{"formula": "YFeO3 (orthorhombic perovskite, G-type)", "source": "experimental", "magnetic order": "antiferromagnetic"}
{"formula": "Eu0.8Sr0.2S0.5Se0.5", "source": "experimental", "magnetic order": "ferromagnetic"}
{"formula": "FeCl2 (anhydrous)", "source": "experimental", "magnetic order": "antiferromagnetic"}
{"formula": "CaFe2As2 (ThCr2Si2 type)", "source": "experimental", "magnetic order": "antiferromagnetic"}
{"formula": "Fe4(Fe(CN)6)3(H2O)15", "source": "experimental", "magnetic order": "ferromagnetic"}
{"formula": "Fe0.69Ga1.37O3 (amorphous, film)", "source": "experimental", "magnetic order": "ferromagnetic"}
{"formula": "Zn0.95Co0.05O (film, PLD film on sapphire)", "source": "experimental", "magnetic order": "ferromagnetic"}
{"formula": "Fe2O3 (R-3c, powder, hematite, below Morin transition; weakly ferromagnetic at room temperature, 77 K)", "source": "experimental", "magnetic order": "antiferromagnetic"}
{"formula": "Ni0.96V0.04 (polycrystal, inhomogeneous ferromagnet)", "source": "experimental", "magnetic order": "ferromagnetic"}
{"formula": "CoCr2O4 (spinel, conical spiral configuration)", "source": "experimental", "magnetic order": "ferrimagnetic"}
{"formula": "Tb1.2Mo6S8", "source": "experimental", "magnetic order": "antiferromagnetic"}
{"formula": "FeOOH (goethite (α), imperfect, 300 K)", "source": "experimental", "magnetic order": "antiferromagnetic"}
{"formula": "GdAlO3 (orthorhombic perovskite)", "source": "experimental", "magnetic order": "antiferromagnetic"}
{"formula": "Eu8Ga16Ge30 (type-VIII clathrate)", "source": "experimental", "magnetic order": "ferromagnetic"}
{"formula": "DyCo12B6", "source": "experimental", "magnetic order": "ferrimagnetic"}
{"formula": "TmAu2", "source": "experimental", "magnetic order": "antiferromagnetic"}
{"formula": "Lu2Fe16.5Ru0.5 (hexagonal)", "source": "experimental", "magnetic order": "antiferromagnetic"}
{"formula": "CoCl2 (hexagonal magnetic-ion lattice)", "source": "experimental", "magnetic order": "antiferromagnetic"}
{"formula": "CoSO4 (Pnma, β, three coupled antiferromagnetic spin modes)", "source": "experimental", "magnetic order": "antiferromagnetic"}
{"formula": "HoBa2Cu3O7 (Ho sublattice, below 190 mK)", "source": "experimental", "magnetic order": "antiferromagnetic"}
{"formula": "Y3Fe5O12 (amorphous)", "source": "experimental", "magnetic order": "antiferromagnetic"}
{"formula": "VF2 (P42/mnm, tetragonal, helical, propagation along c)", "source": "experimental", "magnetic order": "antiferromagnetic"}
{"formula": "NiTiF6(H2O)6 (R-3)", "source": "experimental", "magnetic order": "ferromagnetic"}
{"formula": "La2CuO4 (K2NiF4 type, orthorhombic, stoichiometric, undoped insulator)", "source": "experimental", "magnetic order": "antiferromagnetic"}